Measured properties

UN (cubic, theoretical density) was studied experimentally, and its density equals 14.32 g/cm³.